Reported measurements

Measurements on Tl2Ba2Ca3Cu4O12 (Tl-2234, highest reported, nominal oxygen content) yield a superconducting temperature of 119 K.
By experiment, one obtains for Ti0.995Rh0.005 (α martensite, as-cast) a superconducting temperature of 0.79 K.
By experiment, one obtains for LiFeAs (in 7 T field parallel to ab, not zero-field) a superconducting temperature of 15 K.
Measurements on La0.85Y0.15 (P63/mmc, dhcp) yield a superconducting temperature of 2.7 K.
Measurements on BaPb0.7Bi0.3O3 (sputtered epitaxial film on SrTiO3) yield a superconducting temperature of 10 K.
Measurements on NdBa2Cu3O7.16 (orthorhombic, resistive midpoint, as grown in O2) yield a superconducting temperature of 95 K.
Measurements on Ta yield a superconducting temperature of 4.5 K.
By experiment, one obtains for Mo (Im-3m, bcc, W type) a superconducting temperature of 0.9 K.